Values from experiment

composition, source, melting point [°C]
CdGa3PrSe7 (tetragonal), measured, 897
"Pb7Sb8S19 (heteromorphite, incongruent)", measured, 603
Sm (β (bcc)), measured, 1070
Te, measured, 448
Se (grey), measured, 220
NaAlBr4, measured, 201
ZnF2 (tetragonal), measured, 870
"Li (Im-3m, bcc)", measured, 180
MgCl2(H2O)6, measured, 117
Dy2SnSe5 (congruent), measured, 1100
TiO2, measured, 1870
CeO2, measured, 2750
Ga, measured, 32
Gd2O3, measured, 2420
NbN (cubic (A1)), measured, 2300
Ga4S5, measured, 960
AgCl, measured, 458
PtF6 (orthorhombic), measured, 61
Pt0.6857Pd0.3143, measured, 1650
SO3 (γ), measured, 17
"Mo (Im-3m, bcc, approximate)", measured, 2610
CeBr3 (P63/m), measured, 732
P (P4 molecular), measured, 44
NH4HCO3 (decomposes from 36-60 C), measured, 108